Na (isothermal) | measured | bulk modulus 6.6 GPa
Ni80P20 (amorphous, metallic glass, derived from measured elastic constants, 298 K) | measured | bulk modulus 161 GPa
MnO (manganosite, isothermal) | measured | bulk modulus 144 GPa
RbVO3 (linear P-V fit) | measured | bulk modulus 42.9 GPa